Laboratory data

Researchers measured Ni2SiO4 (Fd-3m, spinel, pressure derivative assumed 4) and found that its bulk modulus is 227 GPa. Researchers measured TbMnO3 (orthorhombic, Birch-Murnaghan fit to compression data, 298 K) and found that its bulk modulus is 188 GPa. When LiF (Fm-3m, rocksalt, 293 K) is measured, the bulk modulus is 67.1 GPa. Researchers measured SmTe (298 K) and found that its bulk modulus is 40 GPa. When Sn is measured, the bulk modulus is 53 GPa. Researchers measured GeS and found that its bulk modulus is 40.7 GPa. When CoO (Fm-3m, rock salt, adiabatic, Hill average, 295 K) is measured, the bulk modulus is 180.93 GPa. When V (Im-3m, bcc) is measured, the bulk modulus is 159 GPa. Researchers measured MnF2 (P42/mnm, rutile, adiabatic, Hill average from single-crystal elastic constants, 298 K) and found that its bulk modulus is 89.81 GPa. Researchers measured MgSiO3 (orthorhombic perovskite) and found that its bulk modulus is 247 GPa. When AgCl (calculated from measured elastic constants, 295 K) is measured, the bulk modulus is 43.4 GPa. When CsCl (Pm-3m, isothermal) is measured, the bulk modulus is 18.2 GPa. Researchers measured Au (Fm-3m, fcc, 298 K) and found that its bulk modulus is 171 GPa. When LuH3 (hcp, pressure derivative fixed at 4) is measured, the bulk modulus is 90 GPa. When TeO2 (tetragonal, isothermal, Hill average from single-crystal constants, 298 K) is measured, the bulk modulus is 43.22 GPa. When GaAs (extrapolated to 0 K) is measured, the bulk modulus is 76.9 GPa. Researchers measured H2O (hexagonal ice, adiabatic, Hill average from single-crystal elastic constants, 200 K) and found that its bulk modulus is 9.6 GPa. When LaNi5 (hexagonal) is measured, the bulk modulus is 127 GPa. Researchers measured Pb (P63/mmc, hcp, high-pressure phase, extrapolated to zero pressure) and found that its bulk modulus is 46.63 GPa. When K is measured, the bulk modulus is 3 GPa. Researchers measured Si3N4 (β) and found that its bulk modulus is 234 GPa. When Se is measured, the bulk modulus is 9 GPa. Researchers measured V2O5 and found that its bulk modulus is 50 GPa. When Al (isothermal, 713 K) is measured, the bulk modulus is 62.8 GPa. Researchers measured Ca (Fm-3m, fcc) and found that its bulk modulus is 18.4 GPa. Researchers measured SiH4 (P21/c, polycrystal, silane IV, monoclinic, high-pressure phase, extrapolated to zero pressure from 12.6-23.5 GPa, K0' fixed at 4, 298 K) and found that its bulk modulus is 7.3 GPa. Researchers measured FeS2 and found that its bulk modulus is 133.5 GPa. When Au (isothermal, 298 K) is measured, the bulk modulus is 166.4 GPa. When H2O (ice, polycrystal average from single-crystal values) is measured, the bulk modulus is 8.27 GPa. When P2O5 (amorphous, 293 K) is measured, the bulk modulus is 24.8 GPa. When K (isothermal, 80 K) is measured, the bulk modulus is 3.6 GPa. Researchers measured MgAl2O4 (Fd-3m, spinel) and found that its bulk modulus is 197 GPa.